Ti0.7Nb0.3 (polycrystal, β, annealed 800 C, water quenched) | lab-measured | Vickers hardness 145 kgf/mm²
Ta (nitrogen-free, approximate value) | lab-measured | Vickers hardness 75 kgf/mm²